According to lab measurements, CaMn7O12 (spin-spiral-driven, appears below 90 K) has a spontaneous polarisation of 0.3 μC/cm². According to lab measurements, LuMnO3 (perovskite, approximate, E-type antiferromagnetic phase) has a spontaneous polarisation of 0.5 μC/cm².